Laboratory data

La1.885Sr0.115CuO4 | experimental | superconducting temperature 33 K
La (β (fcc)) | experimental | superconducting temperature 5.91 K